Take the band gap of sodium iridate (Na2IrO3) to be 0.42 eV.

Dibismuth trimolybdenum dodecaoxide (Eg = 2.88 eV) is a semiconductor.